Cr3Ge (Pm-3n, A15) | experimental | unit cell a = 4.631 Å
Ca3SiO5 (powder, T2, triclinic, pseudo-orthohexagonal supercell, 953 K) | experimental | unit cell b = 14.29 Å
Re0.76V0.24 (P42/mnm, sigma) | experimental | unit cell a = 9.45 Å, c = 4.88 Å
IrSn1.5Te1.5 (trigonal) | experimental | unit cell a = 13.194 Å
Li3.684Mn1.866Ni0.45O6.253 (R-3m, powder, M-layered, quenched; hexagonal subcell, superlattice peaks ignored) | experimental | unit cell a = 2.857 Å, c = 14.289 Å
KNO3 (orthorhombic) | experimental | unit cell a = 5.43 Å, b = 9.14 Å, c = 6.41 Å
Na8Cl2Al2Be2Si8O24 (I-4, tugtupite) | experimental | unit cell a = 8.64 Å, c = 8.874 Å
Ni0.58Sn0.42 (P63/mmc, NiAs type) | experimental | unit cell a = 4.048 Å, c = 5.123 Å
Ce (Fm-3m, dense fcc (low-temperature), below 100 K) | experimental | unit cell a = 4.82 Å
Ca4Pb6Si6O21Cl2 (nasonite) | experimental | unit cell a = 10.08 Å, c = 13.27 Å
FeSO4(H2O)7 (monoclinic, cell with Z = 8) | experimental | unit cell a = 15.33 Å, b = 6.5 Å, c = 20.08 Å
KLu(WO4)2 (monoclinic I2/c) | experimental | unit cell a = 8.01 Å
Cd2GaSe3Cl (hexagonal) | experimental | unit cell a = 4.184 Å, c = 6.836 Å
YBa2Cu3O7 (orthorhombic) | experimental | unit cell a = 3.82 Å, b = 3.88 Å, c = 11.63 Å
AsI3 (R-3, BiI3 type) | experimental | unit cell c = 21.39 Å
Mg3Si2O5(OH)4 (antigorite, natural serpentinite sample, orthorhombic six-layer cell) | experimental | unit cell b = 9.214 Å
Gd3Ni2GaGe2O12 (Ia-3d, garnet) | experimental | unit cell a = 12.401 Å
C (chaoite, hexagonal) | experimental | unit cell a = 8.948 Å, c = 14.08 Å
AlP (300 K) | experimental | unit cell a = 5.46 Å
FePO4(H2O)2 (monoclinic P21/n) | experimental | unit cell a = 5.307 Å, b = 9.755 Å, c = 8.675 Å
LaNi3B (298 K) | experimental | unit cell a = 4.97 Å, b = 7.134 Å, c = 8.3 Å
CdMn2O4 (tetragonally distorted spinel) | experimental | unit cell a = 8.22 Å, c = 9.87 Å
Pb4In9S17 (orthorhombic, alternative axis setting, b and c swapped) | experimental | unit cell a = 22.761 Å, b = 15.201 Å, c = 3.858 Å
Ga2S3 (F-43m, zincblende, random metal vacancies) | experimental | unit cell a = 5.181 Å